[measured] Si (for Sb): activation energy of diffusion = 3.91 eV